For tetrapotassium hexaniobate (K4Nb6O17), Eg = 3.3 eV.

NbS2Cl2 has a 1.89 eV band gap.